Values from experiment

When Li0.832Fe1.5V0.668O4 (Fd-3m, spinel) is measured, the unit cell is a = 8.32 Å.
Researchers measured CsIBr2 (orthorhombic) and found that its unit cell is a = 6.57 Å, b = 9.18 Å, c = 10.66 Å.
When CuI (300 K) is measured, the unit cell is a = 6.09 Å.
When NpAs (Fm-3m, NaCl type) is measured, the unit cell is a = 5.84 Å.
When USb2 (P4/nmm) is measured, the unit cell is a = 4.28 Å, c = 8.76 Å.
Researchers measured GeSe0.95Te0.05 (cubic, 886 K) and found that its unit cell is a = 5.74 Å.
Researchers measured In2Bi (hexagonal) and found that its unit cell is a = 5.5 Å, c = 6.58 Å.
Researchers measured SrBi2Ta2O9 (Aurivillius, orthorhombic A21am) and found that its unit cell is a = 5.53 Å, b = 5.53 Å, c = 24.98 Å.
When CO2 (Pa-3) is measured, the unit cell is a = 5.62 Å.
Researchers measured Fe (Fm-3m, γ, fcc, 1665 K) and found that its unit cell is a = 3.68 Å.
When CuFe2O4 (tetragonal spinel) is measured, the unit cell is a = 8.24 Å, c = 8.68 Å.
When LaMnO3 (orthorhombic, 2% Mn4+) is measured, the unit cell is a = 5.54 Å, b = 5.73 Å, c = 7.7 Å.
When SrTiO3 (ceramic, cubic perovskite) is measured, the unit cell is a = 3.91 Å.
Researchers measured MgCd3 (P63/mmc, D0_19) and found that its unit cell is a = 6.23 Å, c = 5.04 Å.
When SiO2 (SSZ-24 (AFI zeolite), all-silica, calcined (template removed)) is measured, the unit cell is c = 8.32 Å.
Researchers measured CaSe (Fm-3m, rock salt) and found that its unit cell is a = 5.92 Å.
When Rb2O (Fm-3m, fluorite) is measured, the unit cell is a = 6.71 Å.
When Cs3Ti2Cl9 (P63/mmc) is measured, the unit cell is a = 7.32 Å, c = 17.97 Å.
When HoB2 (hexagonal) is measured, the unit cell is a = 3.28 Å, c = 3.81 Å.
When Ca3Si2O7 (kilchoanite) is measured, the unit cell is a = 11.42 Å, b = 5.09 Å, c = 21.95 Å.
When Ba(VO)(PO4)(H2PO4)(H2O) is measured, the unit cell is a = 10.85 Å, b = 6.41 Å, c = 11.38 Å.
Researchers measured Tm2(SO4)3 (orthorhombic) and found that its unit cell is a = 12.38 Å, b = 8.95 Å, c = 9.79 Å.
When Pr2Co7B3 (P6/mmm, 350 K) is measured, the unit cell is a = 5.16 Å, c = 12.77 Å.
Researchers measured Fe0.3NbS2 (hexagonal NbS2 subcell, intercalated) and found that its unit cell is a = 3.28 Å.